Researchers measured AuCu (P4/mmm, L10 (AuCu I), four-atom cell) and found that its unit cell is a = 3.98 Å.
When CdGd2S4 (I-43d, Th3P4 type) is measured, the unit cell is a = 8.6 Å.
When AgFe3(SO4)2(OH)6 (argentojarosite) is measured, the unit cell is c = 16.43 Å.
Researchers measured Ga2O3 (P63mc, ε, hexagonal) and found that its unit cell is c = 9.255 Å.